Reported measurements

- GaSb (385 K): density (measured) 5.672 g/cm³
- Si (diamond cubic, 293 K): density (measured) 2.34 g/cm³
- NaAl1.5As0.5(As2O7)2 (triclinic, directly measured density): density (measured) 4.02 g/cm³
- BaTiSi3O9 (benitoite): density (measured) 3.6 g/cm³
- NaAl(SO4)2(H2O)12 (soda alum): density (measured) 1.67 g/cm³
- Ac (cubic, 298 K): density (measured) 10.07 g/cm³
- NaAl3(PO4)2(OH)4 (P21/c, brazilianite, measured specific gravity): density (measured) 2.983 g/cm³
- Ca3Al2(SiO4)3 (Ia-3d, grossular garnet, 1000 K): density (measured) 3.532 g/cm³
- (NH4)2SiF6 (cryptohalite, cubic): density (measured) 2.028 g/cm³
- U2N3 (cubic, Mn2O3 type, X-ray density): density (measured) 11.24 g/cm³
- MnP4 (P-1, triclinic 2-layer (2L), 298 K): density (measured) 4.065 g/cm³
- NaMg2CrSi3O10 (P-1, krinovite, measured specific gravity, natural mineral): density (measured) 3.38 g/cm³
- Yb (288 to 298 K): density (measured) 7.01 g/cm³
- CuFeS2 (chalcopyrite, approximate specific gravity of mineral): density (measured) 4.2 g/cm³
- Na3AlF6 (β-cryolite, cubic, 833 K): density (measured) 2.77 g/cm³
- Zn2(AsO4)(OH)(H2O) (legrandite): density (measured) 3.97 g/cm³
- NbSi2: density (measured) 5.45 g/cm³
- U (α, 673 K): density (measured) 18.661 g/cm³
- Zn(OH)2 (P-3m1, powder, CdI2 type (C6), high-pressure form, synthesised above 120 kbar at 400 C): density (measured) 4 g/cm³
- K2Cu(Cu3O)2(PO4)4 (P-1, X-ray density): density (measured) 4.055 g/cm³
- Ba3SnBi6Se13 (monoclinic, calculated from X-ray cell): density (measured) 6.833 g/cm³
- BeAl2O4 (chrysoberyl, approximate average for gem material, from specific gravity): density (measured) 3.71 g/cm³
- Mg2Al4Si5O18 (beta cordierite): density (measured) 2.6 g/cm³
- W (specific gravity relative to water at 4 C): density (measured) 19 g/cm³
- Mg3N2: density (measured) 2.72 g/cm³
- KAlSi3O8 (adularia (monoclinic), mineral, given as specific gravity): density (measured) 2.56 g/cm³
- La2C3: density (measured) 6.078 g/cm³
- BaTiO3 (powder, tetragonal, X-ray density, nanopowder coarsened by annealing at 1200 °C, 298 K): density (measured) 6.017 g/cm³
- Se (grey): density (measured) 4.7924 g/cm³
- HgS (P3121, cinnabar): density (measured) 8.19 g/cm³
- Ce (one allotrope, not named, 293 K): density (measured) 6.67 g/cm³
- MnS (Fm-3m, NaCl type): density (measured) 3.95 g/cm³